{"formula": "PbTe (298 K)", "source": "lab-measured", "linear thermal expansion coefficient [10⁻⁶/K]": 20}
{"formula": "Gd (along c, 800 K)", "source": "lab-measured", "linear thermal expansion coefficient [10⁻⁶/K]": 13}
{"formula": "LaNi0.6Co0.4O3 (perovskite)", "source": "lab-measured", "linear thermal expansion coefficient [10⁻⁶/K]": 14}
{"formula": "Pu (C2/m, β, mean over phase range, on heating)", "source": "lab-measured", "linear thermal expansion coefficient [10⁻⁶/K]": 34}